Values from experiment

| compound | superconducting temperature [K], experimental |
|---|---|
| TlBa2CuO5 (Tl-1201, optimally doped) | 44 |
| Ti (critically selected value from several sources) | 0.36 |
| La (crystalline element) | 4.88 |
| B4ErIr4 (P42/nmc, tP18 (B4CeCo4 type)) | 2.1 |
| La1.8Sr0.2CuO4 | 37 |
| Sc21.667Zr21.667Nb21.667Rh17.5Pd17.5 (Pm-3m, CsCl type) | 9.7 |
| Bi2Sr2Ca2Cu3O10 (ceramic, 2223, onset, Pb partly substituted for Bi) | 115 |
| Nd1.85Ce0.15CuO4 (polycrystal, annealed 7 h in N2, onset of resistivity drop) | 15 |
| BaPbO3 (Pm-3m, cubic perovskite) | 0.4 |
| Re0.92V0.08 (A3) | 6.8 |
| B0.03C0.51Mo0.47 | 12.5 |
| Mo0.62Re0.38 (Mo-base solid solution) | 12.25 |
| RhBi4 | 3.4 |
| Os | 0.61 |
| Nb0.95Y0.05B2.5 (P6/mmm, AlB2 type) | 9.3 |
| MoC0.681 (synthesized at 6 GPa) | 12 |
| Nd1.85Ce0.15CuO4 | 21.5 |
| Ta (crystalline bulk element, uncharged) | 4.47 |
| Bi2Sr2Ca2Cu3O10 | 110 |
| Nb0.66Ir0.34 | 2.25 |
| STh (Fm-3m, B1) | 0.5 |
| RhGe4 (hexagonal) | 2.5 |
| TaSe3 (monoclinic) | 2 |
| Nb3Bi (Pm-3n, Cr3Si type, synthesised at high pressure and temperature) | 2.25 |
| Al (film, 650 Å getter-sputtered film, deposited at 300 C) | 1.25 |
| YRh4B4 (P42/nmc, CeCo4B4 type) | 10.8 |
| V3Os (Pm-3n, A15, highest reported, composition may deviate from 3:1) | 5.7 |
| La3S4 (I-43d, Th3P4 type) | 8.06 |
| CoZr2 (I4/mcm, C16) | 5 |
| Mo (film, ion-sputtered thin film, enhanced over bulk) | 7.2 |
| Al (film) | 5.7 |
| Nd1.85Ce0.15CuO4 (electron-doped, x approximately 0.15) | 24 |